Laboratory data

Experiments find that MgO (1673 K) has a linear thermal expansion coefficient of 16.9 10⁻⁶/K. Experiments find that CaSO4(H2O)2 (gypsum, tensor component alpha11, Cartesian axes, b unique, along x1, 298 K) has a linear thermal expansion coefficient of 12 10⁻⁶/K. Experiment gives Ag (400 K) a linear thermal expansion coefficient of 20 10⁻⁶/K. Experiments find that Ti (P63/mmc, α (cph), along c, 301 to 428 K) has a linear thermal expansion coefficient of 5.6 10⁻⁶/K. Experiment gives Ti (hcp, 293 to 373 K) a linear thermal expansion coefficient of 8.2 10⁻⁶/K. Experiments find that Al2O3 (ceramic, 99.8% alumina, commercial grade, 298 to 1273 K) has a linear thermal expansion coefficient of 8 10⁻⁶/K. Experiment gives Al (polycrystal, rolled) a linear thermal expansion coefficient of 22.9 10⁻⁶/K. Experiments find that Al2O3 (alumina) has a linear thermal expansion coefficient of 7.6 10⁻⁶/K.